| compound | heat of fusion [kcal/mol], lab-measured |
|---|---|
| Ag3AsS3 (proustite) | 8.8 |
| Sb | 4.8 |